{"formula": "Li0.6Mn0.1Ti0.1Fe2.2O4 (ceramic, spinel)", "source": "lab-measured", "Curie temperature [°C]": 575}